Measured properties

- Gd2(MoO4)3 (ferroelectric phase, below 432 K, optical absorption edge): temperature slope of the gap (experimental) -0.66 meV/K
- AlSb (zincblende): temperature slope of the gap (experimental) -0.4 meV/K
- GaSb (100 to 300 K): temperature slope of the gap (experimental) -0.43 meV/K
- V2O5 (optical edge, E perpendicular to c, in the basal plane): temperature slope of the gap (experimental) -0.61 meV/K
- Se (amorphous, film, optical (Tauc) gap, linear fit to data, optical transmission, 13 to 300 K): temperature slope of the gap (experimental) -0.84 meV/K
- Se: temperature slope of the gap (experimental) -0.9 meV/K
- CdS (P63mc, wurtzite): temperature slope of the gap (experimental) -0.44 meV/K
- ZnSe (direct): temperature slope of the gap (experimental) -0.45 meV/K
- PbTe (direct gap, linear region above about 75 K): temperature slope of the gap (experimental) 0.45 meV/K
- ZnS (cubic, direct): temperature slope of the gap (experimental) -0.47 meV/K
- PbTe (approximate, common value for PbS group): temperature slope of the gap (experimental) 0.4 meV/K
- Cd3P2 (tetragonal): temperature slope of the gap (experimental) -0.18 meV/K